formula	diffusion coefficient (measured) [cm²/s]
Ti (P63/mmc, α, for C, 1108 K)	1.3e-08
Ti0.965V0.035 (β, intrinsic diffusion coefficient, for V, 1523 K)	1.49e-08
AgMg (50.03 at.% Mg, for Mg, 822.8 K)	5.16e-12
Ni3S2 (polycrystal, for Ni, 873 K)	1.5e-07